composition, source, diffusion prefactor D0 [cm²/s]
"Ni0.737Sb0.263 (polycrystal, β, for Ni, 873 to 1272 K)", experimental, 0.00063
"Ni (below Curie temperature, small H concentration, for H)", experimental, 0.0048